Laboratory data

In the laboratory, As2O3 (1s, for O) shows a core-level binding energy of 531.5 eV.
According to lab measurements, Eu2O3 (1s, referenced to C 1s at 285.0 eV, for O) has a core-level binding energy of 529.2 eV.